Values from experiment

La0.9667Mg0.45Ti0.55O3 (ceramic, microwave frequency) by measurement -> static permittivity 28
LaAlO3 (ceramic, at 10 GHz) by measurement -> static permittivity 23.4